Q: What activation energy of diffusion has been measured for Co0.016Ti0.984 (polycrystal, for Ti, 1233 to 1777 K)?
A: 35 kcal/mol.

Q: What activation energy of diffusion has been measured for ZrC (for C)?
A: 113 kcal/mol.

Task: give the experimental result for Fe (Im-3m, polycrystal, α, for Co, 1081 to 1157 K).
Answer: activation energy of diffusion 61 kcal/mol

Q: What activation energy of diffusion has been measured for Sn (for Au, in the basal plane)?
A: 18 kcal/mol.

Q: What activation energy of diffusion has been measured for Zr (polycrystal, for S, 870 to 1080 K)?
A: 44 kcal/mol.

Task: give the experimental result for Li (polycrystal, purity listed as 92.5%, for Au, 320 to 426 K).
Answer: activation energy of diffusion 10 kcal/mol

Q: What activation energy of diffusion has been measured for Pt (fcc, 14.9 at% Ni, for Ni, 1316 to 1674 K)?
A: 43 kcal/mol.

Q: What activation energy of diffusion has been measured for CdS (P63mc, wurtzite, for Cu, 723 to 1023 K)?
A: 18 kcal/mol.

Task: give the experimental result for Co0.89Ni0.11 (polycrystal, ferromagnetic region, for Co, 1137 to 1321 K).
Answer: activation energy of diffusion 67 kcal/mol

Q: What activation energy of diffusion has been measured for Sn (for Cu, in the basal plane, 413 to 493 K)?
A: 7.9 kcal/mol.

Q: What activation energy of diffusion has been measured for Cu0.785Ni0.215 (polycrystal, for Cu, 1133 to 1386 K)?
A: 55 kcal/mol.

Q: What activation energy of diffusion has been measured for Ta (bcc, about 3 at% O, below 1200 °C, for O)?
A: 23 kcal/mol.

Q: What activation energy of diffusion has been measured for Fe (Im-3m, polycrystal, α, for Cu, 923 to 1023 K)?
A: 58 kcal/mol.

Task: give the experimental result for Co0.211Ni0.789 (polycrystal, contains 0.1-0.2% Mg, for Co, 1433 to 1683 K).
Answer: activation energy of diffusion 61 kcal/mol

Q: What activation energy of diffusion has been measured for UO2 (Fm-3m, fluorite, low-temperature, interstitialcy mechanism, for O)?
A: 28 kcal/mol.

Q: What activation energy of diffusion has been measured for H2O (polycrystal, ice, lattice diffusion of ions in polycrystalline ice, for Cs)?
A: 8.8 kcal/mol.

Task: give the experimental result for Hf (polycrystal, β, for Hf, 2068 to 2268 K).
Answer: activation energy of diffusion 39 kcal/mol

Q: What activation energy of diffusion has been measured for Ag0.5152Mg0.4848 (polycrystal, for Ag, 773 to 973 K)?
A: 40 kcal/mol.

Q: What activation energy of diffusion has been measured for U0.8Mo0.2 (γ, chemical interdiffusion, for Mo, 1123 to 1323 K)?
A: 39 kcal/mol.

Task: give the experimental result for Fe0.85Co0.15 (polycrystal, for Co, 1233 to 1493 K).
Answer: activation energy of diffusion 69 kcal/mol

Q: What activation energy of diffusion has been measured for Cu (fcc, slight Arrhenius curvature, for Cu)?
A: 50 kcal/mol.

Q: What activation energy of diffusion has been measured for Sn (polycrystal, for Tl, 410 to 489 K)?
A: 15 kcal/mol.

Q: What activation energy of diffusion has been measured for MgO (polycrystal, for Ni, 1273 to 2073 K)?
A: 48 kcal/mol.

Q: What activation energy of diffusion has been measured for Bi (for Bi, along c)?
A: 31 kcal/mol.